Laboratory data

Task: give the experimental result for YH0.19 (300 K).
Answer: unit cell a = 3.664 Å, c = 5.79 Å

Task: give the experimental result for K3RhCl6(H2O).
Answer: unit cell a = 12.4 Å, b = 15.65 Å, c = 12.05 Å

Q: What unit cell has been measured for Nb2SnC (211 MAX phase)?
A: a = 3.241 Å, c = 13.802 Å.

Task: give the experimental result for CsBa2SnS4Cl (α, monoclinic).
Answer: unit cell b = 8.79 Å

Q: What unit cell has been measured for Ag2PbBi4Se8 (litochlebite, monoclinic)?
A: a = 13.182 Å, b = 4.184 Å, c = 15.299 Å.

Q: What unit cell has been measured for Mn3.404Zn0.596N0.851 (powder, perovskite type)?
A: a = 3.878 Å.

Task: give the experimental result for (NH4)3Co(NO2)6 (J2_1 or related cubic structure).
Answer: unit cell a = 10.8 Å

Q: What unit cell has been measured for CuSO4 (chalcocyanite)?
A: a = 8.409 Å, b = 6.709 Å, c = 4.833 Å.

Q: What unit cell has been measured for Sm3O4Br (orthorhombic)?
A: a = 12.049 Å, b = 11.928 Å, c = 4.141 Å.

Q: What unit cell has been measured for Mg0.5AlB14 (MgAlB14 type, orthorhombic)?
A: a = 5.858 Å, b = 8.115 Å, c = 10.313 Å.

Q: What unit cell has been measured for Zr3Yb4O12 (R-3, high-temperature form, rhombohedral, hexagonal axes, random cations)?
A: a = 9.68 Å, c = 8.96 Å.

Q: What unit cell has been measured for Bi2ZnSr (I4/mmm, D023)?
A: a = 4.64 Å, c = 21.96 Å.

Q: What unit cell has been measured for Li3Sb (Fm-3m, β, BiF3 type)?
A: a = 6.572 Å.

Q: What unit cell has been measured for Fe2Zr (hexagonal)?
A: a = 4.953 Å.

Task: give the experimental result for Ir3Si2 (high-temperature form, NiAs type).
Answer: unit cell a = 3.97 Å

Task: give the experimental result for Cu (polycrystal, as-annealed).
Answer: unit cell a = 3.618 Å